Measured properties

Experiment gives ThGeO4 (I41/amd, β, zircon, along a, 293 to 1293 K) a linear thermal expansion coefficient of 2.3 10⁻⁶/K.
Experiment gives La0.6Sr0.4Co0.2Fe0.8O3 (ceramic, oxygen-deficient (3-delta), 298 to 698 K) a linear thermal expansion coefficient of 16.3 10⁻⁶/K.
Experiments find that TiN (Fm-3m, rock salt) has a linear thermal expansion coefficient of 10.5 10⁻⁶/K.
Experiment gives Ca(OH)2 (in the basal plane) a linear thermal expansion coefficient of 10 10⁻⁶/K.
Experiments find that Zr (α, along c) has a linear thermal expansion coefficient of 6.96 10⁻⁶/K.
Experiments find that CaWO4 (along a) has a linear thermal expansion coefficient of 13.7 10⁻⁶/K.
Experiments find that Pb (600 K) has a linear thermal expansion coefficient of 36.7 10⁻⁶/K.
Experiment gives Ca3Al2O6 (cubic) a linear thermal expansion coefficient of 10.2 10⁻⁶/K.